{"formula": "ZrNI (for Zr-N)", "source": "experimental", "bond length [Å]": 2.175}
{"formula": "K(H3O)(UO2)2(AsO4)2(H2O)6 (shortest bond, in uranyl group, for U-O)", "source": "experimental", "bond length [Å]": 1.7}
{"formula": "C (P63/mmc, graphite, within a layer, for C-C)", "source": "experimental", "bond length [Å]": 1.418}
{"formula": "Se (α-cubic, for Se-Se)", "source": "experimental", "bond length [Å]": 2.97}
{"formula": "U (Cmcm, α, for U-U)", "source": "experimental", "bond length [Å]": 2.75}
{"formula": "Mg1.8Fe0.2SiO4 (Pnma, olivine, mean of SiO4 tetrahedron, for Si-O)", "source": "experimental", "bond length [Å]": 1.637}
{"formula": "Zr(HPO4)2(H2O) (P21/c, for Zr-O)", "source": "experimental", "bond length [Å]": 2.064}
{"formula": "CsHgCl3 (perovskite, for Cs-Cl)", "source": "experimental", "bond length [Å]": 3.84}
{"formula": "BaHCr2PO10(H2O) (Cr(1), non-bridging O, for Cr-O)", "source": "experimental", "bond length [Å]": 1.585}
{"formula": "S (S6, for S-S)", "source": "experimental", "bond length [Å]": 2.057}
{"formula": "NiP (for P-P)", "source": "experimental", "bond length [Å]": 2.4}
{"formula": "AuSb2 (cubic, for Au-Sb)", "source": "experimental", "bond length [Å]": 2.76}
{"formula": "EuBa2Cu3O7 (Pmmm, orthorhombic, Cu(1)-O(1) bond, for Cu-O)", "source": "experimental", "bond length [Å]": 1.859}
{"formula": "Ca0.9Mg0.1CO3 (R-3c, calcite, magnesian calcite, for C-O)", "source": "experimental", "bond length [Å]": 1.276}
{"formula": "KMnF4 (long equatorial bond, second Mn site, for Mn-F, 19.1 K)", "source": "experimental", "bond length [Å]": 2.134}
{"formula": "Tl5Ti8Nb18Cl53O12 (mean, inner O ligand, for Nb-O)", "source": "experimental", "bond length [Å]": 2.012}
{"formula": "RbH (for Rb-H)", "source": "experimental", "bond length [Å]": 3.025}
{"formula": "PtI4 (shortest (terminal) of three M-X distances in the MX6 octahedron, for Pt-I)", "source": "experimental", "bond length [Å]": 2.652}
{"formula": "K8Nb7P7O39 (P-1, shortest at P5 site, average structure of modulated phase, for P-O, 293 K)", "source": "experimental", "bond length [Å]": 1.506}
{"formula": "NdCrO3 (Pnma, polycrystal, orthorhombic perovskite, Cr-O2 bond, for Cr-O)", "source": "experimental", "bond length [Å]": 1.939}
{"formula": "Fe2C (Pnnm, anti-CaCl2 type, shorter of two Fe-C distances, for Fe-C)", "source": "experimental", "bond length [Å]": 1.902}
{"formula": "Mo15Se19 (R-3c, β, shortest Mo-Mo, within Mo3 triangle of Mo6 cluster, for Mo-Mo)", "source": "experimental", "bond length [Å]": 2.675}
{"formula": "Pb3Fe2WO9 (ceramic, local cubic model, 6 equal W-O bonds, for W-O, 224 K)", "source": "experimental", "bond length [Å]": 1.85}
{"formula": "Hg (rhombohedral, for Hg-Hg)", "source": "experimental", "bond length [Å]": 3.01}
{"formula": "LaH2 (Fm-3m, fluorite, for La-H)", "source": "experimental", "bond length [Å]": 2.451}
{"formula": "NaBSi3O8 (reedmergnerite, mean over T2O tetrahedron, for Si-O)", "source": "experimental", "bond length [Å]": 1.614}
{"formula": "K5HMo7O22(O2)2(H2O)6 (within peroxo ligand, for O-O)", "source": "experimental", "bond length [Å]": 1.38}
{"formula": "Ni21Sn2P6 (Fm-3m, C6Cr23 type, Ni1-Ni1, shortest Ni-Ni distance, for Ni-Ni)", "source": "experimental", "bond length [Å]": 2.3774}
{"formula": "CaO (Fm-3m, rock salt, for Ca-O, 298 K)", "source": "experimental", "bond length [Å]": 2.401}
{"formula": "BaS5O6(H2O)2 (triclinic, other terminal S-SO3 bond, for S-S)", "source": "experimental", "bond length [Å]": 2.1}
{"formula": "PuZn2 (Fd-3m, Cu2Mg type, Zn-rich limit, for Pu-Pu)", "source": "experimental", "bond length [Å]": 3.354}
{"formula": "Na5CrF2(PO4)2 (P3, shorter of two Cr-F bonds, for Cr-F)", "source": "experimental", "bond length [Å]": 1.91}